Values from experiment

- Ca5B12O23(H2O)9 (at 589 nm, priceite, least principal value): refractive index (experimental) 1.572